Reported measurements

- Ni (polycrystal, fcc): transverse speed of sound (experimental) 3105 m/s
- Ho: transverse speed of sound (experimental) 1740 m/s
- Be (hexagonal, polarised parallel to c, in the basal plane): transverse speed of sound (experimental) 9380 m/s
- Al (both transverse modes, along [111]): transverse speed of sound (experimental) 3020 m/s
- LiNbO3 (R3c, polarised along Y, along X): transverse speed of sound (experimental) 4059.3 m/s
- Mg (P63/mmc, Mg type (hcp)): transverse speed of sound (experimental) 3170 m/s
- In (polarised [001], from elastic constants and density, along [110]): transverse speed of sound (experimental) 946 m/s
- Mg1.8Fe0.2SiO4 (Fd-3m, ringwoodite, hydrous, about 1 wt% H2O, along [111], 298 K): transverse speed of sound (experimental) 5184 m/s
- K0.47Na0.53NbO3 (poled along [001]C, polarised parallel to poling (c44D), along [100], 298 K): transverse speed of sound (experimental) 4205 m/s
- LiNbO3 (x-axis, along a): transverse speed of sound (experimental) 4800 m/s
- Al (both transverse modes, along [100]): transverse speed of sound (experimental) 3220 m/s
- Bi2O2Se: transverse speed of sound (experimental) 1637 m/s
- SiO2 (along x axis, polarized 31.5 deg to z, along a): transverse speed of sound (experimental) 5100 m/s
- MgAl2O4 (Fd-3m, polycrystal, spinel): transverse speed of sound (experimental) 5540 m/s
- LiGaO2 (mm2, thickness shear, piezoelectrically stiffened, along a): transverse speed of sound (experimental) 3390 m/s
- Zn4Si2O7(OH)2(H2O) (hemimorphite, single observed shear mode, near b-c plane; along = direction cosines, along [-0.009,0.862,0.506], 298 K): transverse speed of sound (experimental) 3053 m/s
- Zn4Si2O7(OH)2(H2O) (hemimorphite, single observed shear mode, near a-c plane; along = direction cosines, along [0.418,0.014,-0.908], 298 K): transverse speed of sound (experimental) 3133 m/s
- ZnO (thickness shear mode): transverse speed of sound (experimental) 2945 m/s
- SiO2 (quartz, Y-cut, shear mode, along Y): transverse speed of sound (experimental) 3850 m/s
- C (diamond): transverse speed of sound (experimental) 12300 m/s
- Ti (polycrystal, hcp): transverse speed of sound (experimental) 3092 m/s
- Mg: transverse speed of sound (experimental) 3170 m/s
- BaSnO3 (flux-grown, 298 K): transverse speed of sound (experimental) 3333 m/s
- AlN: transverse speed of sound (experimental) 6360 m/s
- NaCN (Fm-3m, cubic, NaCl type (NaCN I), slow transverse mode, along [110], 413 K): transverse speed of sound (experimental) 920 m/s
- Ti (293 K): transverse speed of sound (experimental) 3182 m/s
- UO2: transverse speed of sound (experimental) 2841.8 m/s
- Na (along [100]): transverse speed of sound (experimental) 2080 m/s
- Al2O3 (fast shear mode, along a): transverse speed of sound (experimental) 6780 m/s
- Al2O3 (slow shear mode, along a): transverse speed of sound (experimental) 5720 m/s
- (BiS)1.2(TiS2)2 (polycrystal, VT2 mode, governed by intralayer bonding, textured polycrystal, in the basal plane): transverse speed of sound (experimental) 1688 m/s
- Ti39.5Zr39.5Ni21 (icosahedral quasicrystal): transverse speed of sound (experimental) 2480 m/s